As measured, NaOH(H2O)2 is found to have a melting point of 12.3 °C.

As measured, Mg2Sn is found to have a melting point of 770 °C.

As measured, MgAl2O4 (Fd-3m, spinel, congruent) is found to have a melting point of 2135 °C.

As measured, NbC (fcc) is found to have a melting point of 3610 °C.

As measured, Pt0.912Pd0.088 (liquidus) is found to have a melting point of 1765 °C.

As measured, CsMnF3 is found to have a melting point of 780 °C.

Cu2O (Pn-3m, cuprite) was studied experimentally, and its melting point equals 1244 °C.

FeNb2P (incongruent, approximate) was studied experimentally, and its melting point equals 1585 °C.

As measured, NdTl3 (Pm-3m, AuCu3 type) is found to have a melting point of 1050 °C.

LaAlO3 was studied experimentally, and its melting point equals 2110 °C.

As measured, Cu2S (Fm-3m, α, antifluorite) is found to have a melting point of 1130 °C.

Hf0.8Ta0.2 (minimum of liquidus and solidus) was studied experimentally, and its melting point equals 2130 °C.

Co2B (congruent) was studied experimentally, and its melting point equals 1265 °C.

P4O10 (α) was studied experimentally, and its melting point equals 569 °C.

As measured, Cs3Pr(SO4)3 (incongruent) is found to have a melting point of 946 °C.

As measured, PuSi2 is found to have a melting point of 1638 °C.